compound & method & refractive index \\
\hline
CdS (at 630 nm, along c) & experiment & 2.48 \\
MgAl2O4 (Fd-3m, ceramic, at 546 nm, spinel) & experiment & 1.718 \\
HgS (at 1600 nm, cinnabar, in the basal plane) & experiment & 2.6633 \\
Ta2O5 (film, at 2500 nm, indicative, varies with preparation) & experiment & 2.1 \\
Pb9Cu8Ag3Cl21(OH)16(H2O) (I4/mmm, at 589 nm, boleite, in the basal plane) & experiment & 2.05 \\
H2O (at 624 nm, hexagonal ice, along c, 269.55 K) & experiment & 1.3096 \\
Ge40S60 (amorphous, infrared glass) & experiment & 2.3 \\
KAlSi3O8 (at 589 nm, orthoclase, mean index) & experiment & 1.52 \\